formula	unit cell (measured)
NdAl3(BO3)4	a = 9.37 Å, c = 7.26 Å
H2Si2O5 (orthorhombic, Ccc2)	a = 5.7 Å, b = 14.6 Å, c = 29.76 Å
Be (P63/mmc, hcp, along c)	c = 3.58 Å
Ru2B5 (hexagonal)	a = 2.89 Å, c = 12.81 Å
ZrP (α, cubic)	a = 5.27 Å
FePt (film, partially ordered, 20 nm epitaxial film on Cr90W10 underlayer, grown at 350 C)	c = 3.78 Å
Y2Ti2SiO9 (trimounsite-(Y), natural mineral)	a = 12.3 Å, b = 11.12 Å, c = 4.86 Å
Ni50.6Mn28.8Ga20.6 (polycrystal, 7M martensite, as-spun fibre, 263 K)	a = 4.26 Å, b = 5.5 Å, c = 42.49 Å